ZnO (P63mc, wurtzite) by measurement -> density 5.607 g/cm³
XeO2F2 (solid) by measurement -> density 4.1 g/cm³